{"formula": "BN (ceramic, graphite-like, at 10 GHz)", "source": "lab-measured", "static permittivity": 4.5}
{"formula": "MgAl2O4 (Fd-3m, ceramic, spinel, at 9.3 GHz)", "source": "lab-measured", "static permittivity": 8.3}
{"formula": "GaP (F-43m, zincblende, low-frequency)", "source": "lab-measured", "static permittivity": 11}
{"formula": "SiO2 (amorphous, fused silica, at 1 MHz, 298 K)", "source": "lab-measured", "static permittivity": 3.9}
{"formula": "AlPO4 (berlinite, unclamped, along a)", "source": "lab-measured", "static permittivity": 4.7}
{"formula": "La(Zn0.5Ti0.5)O3 (ceramic, microwave frequency)", "source": "lab-measured", "static permittivity": 34}
{"formula": "BeO (ceramic, 99.5% pure, at 1 MHz)", "source": "lab-measured", "static permittivity": 7.1}
{"formula": "Al2O3 (ceramic, 99.5% pure, at 1 MHz, 298 K)", "source": "lab-measured", "static permittivity": 9.7}
{"formula": "Al2O3 (film, plasma oxidation)", "source": "lab-measured", "static permittivity": 8}
{"formula": "TiO2 (film, polycrystalline MOCVD film on S-treated GaAs, annealed 350 C, MOS capacitor at 1 MHz)", "source": "lab-measured", "static permittivity": 66}
{"formula": "Bi12TiO20 (sillenite, at 0.2 MHz, approximate)", "source": "lab-measured", "static permittivity": 50}
{"formula": "Li2CO3 (at 200 kHz, 291 K)", "source": "lab-measured", "static permittivity": 4.9}
{"formula": "ZnS (α (6mm), constant stress, in the basal plane, 298 K)", "source": "lab-measured", "static permittivity": 8.7}
{"formula": "SiO2 (amorphous, silica)", "source": "lab-measured", "static permittivity": 3.9}
{"formula": "CuI (ZnS structure)", "source": "lab-measured", "static permittivity": 6.5}
{"formula": "PbTiO3 (film, perovskite, RF sputtered, 2 um thick, on Pt at 500 C)", "source": "lab-measured", "static permittivity": 200}
{"formula": "Mg2SiO4 (forsterite, 298 K)", "source": "lab-measured", "static permittivity": 6.2}
{"formula": "MgAl2O4 (ceramic, spinel)", "source": "lab-measured", "static permittivity": 8}
{"formula": "Al2O3 (298 K)", "source": "lab-measured", "static permittivity": 8.9}
{"formula": "NaNO3 (R-3c, at 166 kHz)", "source": "lab-measured", "static permittivity": 6.8}
{"formula": "Bi0.5Pb0.5Sm0.025Fe0.475Ti0.5O3 (ceramic, tetragonal perovskite, at 100 kHz, 298 K)", "source": "lab-measured", "static permittivity": 412}
{"formula": "ZnO (unclamped (constant stress), along c)", "source": "lab-measured", "static permittivity": 11}
{"formula": "K2CO3 (at 166 kHz)", "source": "lab-measured", "static permittivity": 5}
{"formula": "Ca2B6O11(H2O)5 (colemanite, component 11, at 1 kHz, along a, 293 K)", "source": "lab-measured", "static permittivity": 20}